Values from experiment

formula	thermal conductivity (experimental) [W/(m K)]
SiC (ceramic, commercial sintered SiC)	110
Ca0.93Fe4Sb12 (filled skutterudite, average over 300-800 K, 300 to 800 K)	3.4
FeSi2 (298 K)	12
Zn (673 K)	96